## KAl3Si3O10(OH)2 (muscovite, slab diffusion geometry, for Ar)
Lab-measured results
activation energy of diffusion: 40 kcal/mol

## Ag2S (α (cubic, high-temperature), for Ag)
Lab-measured results
activation energy of diffusion: 3.45 kcal/mol

## Fe (fcc, for C)
Lab-measured results
activation energy of diffusion: 35.3 kcal/mol

## UO2 (for Rn)
Lab-measured results
activation energy of diffusion: 59 kcal/mol

## CaAl2Si4O12(H2O)6 (chabazite, molecular water in zeolite pores, for H2O)
Lab-measured results
activation energy of diffusion: 8.7 kcal/mol

## U (polycrystal, γ, for Nb, 1063 to 1376 K)
Lab-measured results
activation energy of diffusion: 39.65 kcal/mol

## Fe0.9538Si0.0462 (14C tracer, for C, 773 to 1073 K)
Lab-measured results
activation energy of diffusion: 27.2 kcal/mol

## Ta (for N)
Lab-measured results
activation energy of diffusion: 39.4 kcal/mol